Laboratory data

When CuBr is measured, the cohesive energy is 135 kcal/mol. Researchers measured Rb (heat of sublimation) and found that its cohesive energy is 20 kcal/mol. Researchers measured CdTe and found that its cohesive energy is 99 kcal/mol. When Po (at 298.15 K or the melting point, not 0 K) is measured, the cohesive energy is 34.5 kcal/mol. Researchers measured V (heat of atomization, 300 K) and found that its cohesive energy is 123 kcal/mol. When Li (heat of sublimation) is measured, the cohesive energy is 38.4 kcal/mol. Researchers measured Al and found that its cohesive energy is 73 kcal/mol. When Co (heat of vaporization to atoms) is measured, the cohesive energy is 105 kcal/mol. Researchers measured Au (Fm-3m, fcc, latent heat of sublimation) and found that its cohesive energy is 84 kcal/mol. Researchers measured La (enthalpy of sublimation) and found that its cohesive energy is 97.5 kcal/mol. Researchers measured Nd (heat of sublimation at 298 K, 298 K) and found that its cohesive energy is 77.3 kcal/mol. When U (sublimation enthalpy at 298 K, 298 K) is measured, the cohesive energy is 117 kcal/mol. When Ge (enthalpy of atomisation) is measured, the cohesive energy is 80 kcal/mol. Researchers measured Na (enthalpy of atomization at 298 K, 298 K) and found that its cohesive energy is 25.85 kcal/mol. Researchers measured Rh (heat of sublimation to free atoms, 298 K) and found that its cohesive energy is 138 kcal/mol. When C (sublimation enthalpy at 25 C to monatomic gas, 298 K) is measured, the cohesive energy is 170.5 kcal/mol.